Values from experiment

Experiments find that Y0.4Pr0.6Ba2Cu3O7 (orthorhombic, Ba-O(4) bond, for Ba-O) has a bond length of 2.8648 Å.
Experiments find that NaCl (derived from density, for Na-Cl) has a bond length of 2.82 Å.